Experimental results

## Rb3Mn2Cl7 (I4/mmm, Sr3Ti2O7 type, grown from the melt, for Mn, along c)
Measured results
ordered moment: 4.2 μB

## Mn2As (site II, for Mn)
Measured results
ordered moment: 3.5 μB

## NpBe13 (Fm-3c, NaZn13 type, first of two moments, noncollinear, for Np)
Measured results
ordered moment: 1.2 μB

## Er3Cu4Si4 (powder, Gd3Cu4Ge4 type, Er(2d) site, for Er, along c, 1.5 K)
Measured results
ordered moment: 9.5 μB

## LaCrO3 (orthorhombic perovskite, for Cr)
Measured results
ordered moment: 2.5 μB

## Mn (I-43m, α (A12), 8c site, for Mn)
Measured results
ordered moment: 1.8 μB

## YNiO3 (P21/c, monoclinic perovskite, Ni4+ site of charge-disproportionated structure, for Ni)
Measured results
ordered moment: 0.7 μB

## UTl3 (Pm-3m, AuCu3 type, for U, 4.2 K)
Measured results
ordered moment: 1.6 μB

## FeCl2 (for Fe)
Measured results
ordered moment: 4.4 μB

## PtMnSb (F-43m, half-Heusler, spin moment only, for Mn)
Measured results
ordered moment: 4 μB

## CuO (very low temperature, for Cu)
Measured results
ordered moment: 0.68 μB

## Sr2IrO4 (K2NiF4 type, component along a only, canted antiferromagnet, for Ir, along a)
Measured results
ordered moment: 0.2 μB

## CoAl0.1Fe1.9O4 (Fd-3m, powder, spinel, Fe3+ on octahedral B site, for Fe, 10 K)
Measured results
ordered moment: 4.8 μB

## Fe0.70Ni0.15Cr0.15 (fcc, sublattice moment, average over all atoms, along [001], 4.2 K)
Measured results
ordered moment: 0.3 μB

## LaMnAsO (P4/nmm, ZrCuSiAs type, G-type antiferromagnetic, approximate value, for Mn)
Measured results
ordered moment: 3.3 μB

## YCoFe3B (2c site, for Co, 300 K)
Measured results
ordered moment: 1.5 μB

## NpFe2 (Fd-3m, cubic Laves phase (MgCu2 type), for Np)
Measured results
ordered moment: 1.1 μB

## Fe2.5Cr0.5Al0.5Si0.5 (Fm-3m, powder, DO3, Cr on B and D sites, antiparallel to Fe, nominal composition, for Cr, 10 K)
Measured results
ordered moment: 1.7 μB

## Fe2As (P4/nmm, Cu2Sb type, site M(I), for Fe)
Measured results
ordered moment: 1.3 μB

## DyCrO3 (orthorhombic perovskite, for Dy)
Measured results
ordered moment: 9.6 μB

## MgCr2O4 (Fd-3m, for Cr, 4.2 K)
Measured results
ordered moment: 2.6 μB

## USb (for U, 4.2 K)
Measured results
ordered moment: 2.8 μB

## Pd3Fe (ordered alloy, for Fe)
Measured results
ordered moment: 2.9 μB

## FeCo (ordered alloy, for Fe)
Measured results
ordered moment: 2.9 μB